Laboratory data

- Lu1.34V1.66B6 (Y2ReB6 type, 298 K): unit cell (measured) a = 8.95 Å, b = 11.27 Å, c = 3.38 Å
- Ti3Mg2O8 (ordered spinel): unit cell (measured) a = 8.39 Å
- Cs2(VO)3(P2O7)2: unit cell (measured) a = 17.61 Å, b = 7.33 Å, c = 11.6 Å
- AlCl3 (AlCl3 type): unit cell (measured) a = 5.9 Å
- Ti2Co (Fd-3m, E9_3): unit cell (measured) a = 11.28 Å
- (Cu0.75Mo0.25)Sr2(Ce0.67Y0.33)3Cu2O11 (P4/mmm, O11+delta): unit cell (measured) a = 3.83 Å, c = 16.8 Å
- MnAl (P4/mmm, L1_0): unit cell (measured) a = 3.94 Å, c = 3.56 Å
- Ni3(AsO4)2 (xanthiosite): unit cell (measured) a = 10.17 Å, b = 9.55 Å, c = 5.77 Å
- TlReO4 (tetragonal): unit cell (measured) a = 5.77 Å, c = 13.36 Å
- KAsSe3(H2O): unit cell (measured) a = 21.89 Å, b = 5.85 Å, c = 11.37 Å
- Pu (I4/mmm, δ′, 738 K): unit cell (measured) a = 3.34 Å, c = 4.44 Å
- SnS (bulk): unit cell (measured) a = 4.33 Å, b = 3.98 Å, c = 11.2 Å
- MgB4 (MgB4 type, Pnam setting): unit cell (measured) a = 5.46 Å, b = 7.47 Å, c = 4.43 Å
- CrB (B_f (CrB type)): unit cell (measured) a = 2.98 Å, b = 7.87 Å, c = 2.93 Å
- Hg2Ni2SF6 (cubic): unit cell (measured) a = 10.71 Å
- MnFeGe (P63/mmc, NiAs type): unit cell (measured) a = 4.1 Å